Measured properties

As (crystalline, 287 K) was studied experimentally, and its density equals 5.7 g/cm³.

K3Mn(CN)6 (P21/c, MDO2 monoclinic, X-ray density) was studied experimentally, and its density equals 1.8 g/cm³.

As measured, Ru (293 K) is found to have a density of 12 g/cm³.

As measured, Y2O2S (hexagonal) is found to have a density of 4.9 g/cm³.

As measured, RhBr3 (monoclinic) is found to have a density of 5.6 g/cm³.

SiO2 (coesite) was studied experimentally, and its density equals 2.9 g/cm³.

As measured, Mn3O4 (hausmannite) is found to have a density of 4.9 g/cm³.

Zn (vacuum-distilled, compressed, 293 K) was studied experimentally, and its density equals 7.1 g/cm³.

As measured, Nd2O2SO4 (orthorhombic) is found to have a density of 6.1 g/cm³.

As measured, K2PtCl6 is found to have a density of 3.5 g/cm³.

Ti (α, hcp) was studied experimentally, and its density equals 4.5 g/cm³.

Fe2TiO5 (C2/c, monoclinic, V3O5 type, directly measured density, not X-ray) was studied experimentally, and its density equals 4.8 g/cm³.

Cs2Sn3S11 (monoclinic, calculated from X-ray cell) was studied experimentally, and its density equals 3.3 g/cm³.

Ba2PI (R-3m, anti-α-NaFeO2 type) was studied experimentally, and its density equals 4.5 g/cm³.

As measured, CsNO3 (hexagonal) is found to have a density of 3.7 g/cm³.

As measured, Ce (Fm-3m, fcc (A1)) is found to have a density of 6.8 g/cm³.

Xe (solid, 130 K) was studied experimentally, and its density equals 3.6 g/cm³.

Al (commercial-purity 2S-O) was studied experimentally, and its density equals 2.7 g/cm³.

As measured, LuAlO3 (Ce-doped) is found to have a density of 8.3 g/cm³.

As measured, NaVSe2 (R-3m, type II, NaCrS2 type, X-ray density, 300 K) is found to have a density of 4.6 g/cm³.

As measured, Se (trigonal (grey)) is found to have a density of 4.8 g/cm³.

As measured, CaMg(CO3)2 (dolomite, given as specific gravity) is found to have a density of 2.9 g/cm³.

As measured, Nd6CoGe2S14 (hexagonal, calculated from X-ray cell) is found to have a density of 5 g/cm³.

As measured, Tm2S3 (P21/m, Ho2S3 type) is found to have a density of 6.3 g/cm³.